Au (cubic) | experimental | elastic constant C12 163.8 GPa